## HoCoAl (P63/mmc, MgZn2 type)
Lab-measured results
unit cell: a = 5.336 Å, c = 8.487 Å

## LuSF (P63/mmc, powder, hexagonal β)
Lab-measured results
unit cell: a = 3.97 Å, c = 16.37 Å